Values from experiment

compound & method & electronic permittivity \\
\hline
TiO2 (P42/mnm, rutile, along c) & experiment & 7.8 \\
CdSnP2 (I-42d, chalcopyrite) & experiment & 10 \\